Values from experiment

## PbTe (cubic)
Experimental results
thermal conductivity: 2 W/(m K)

## MgAg0.965Ni0.005Sb0.99 (polycrystal, nanostructured, grains below 20 nm, 298 K)
Experimental results
thermal conductivity: 0.7 W/(m K)